When Y0.5La0.125Sm0.125Dy0.125Er0.125Ba2Cu3O7 (polycrystal, oxygen content 7-δ, nominal composition) is measured, the superconducting temperature is 92 K.
Researchers measured BiCo and found that its superconducting temperature is 0.49 K.